Experimental results

According to lab measurements, Pb (fcc, 293 K) has a density of 11.342 g/cm³. According to lab measurements, KNaThF6 (P-3) has a density of 4.985 g/cm³. In the laboratory, Na3Sb (P63/mmc, hexagonal, calculated density) shows a density of 2.67 g/cm³. In the laboratory, Bi2Te2Se (kawazulite) shows a density of 7.5 g/cm³.